{"formula": "Pr (Im-3m, β, bcc, high-temperature phase, above 798 C)", "source": "measured", "density [g/cm³]": 6.64}
{"formula": "SrEr2S4 (I-43d, Th3P4 type)", "source": "measured", "density [g/cm³]": 6.04}
{"formula": "SiC (film, β, pyrolytic coating, 0% porosity)", "source": "measured", "density [g/cm³]": 3.22}
{"formula": "NaSi2O3(OH)3(H2O) (makatite)", "source": "measured", "density [g/cm³]": 2.07}